SiC (F-43m, film, 3C, absorption peak of annealed film on Si) | lab-measured | zone-centre TO phonon 800 cm⁻¹